{"formula": "C (graphite)", "source": "experimental", "cohesive energy [kcal/mol]": 171}
{"formula": "LaS2", "source": "experimental", "cohesive energy [kcal/mol]": 377.81}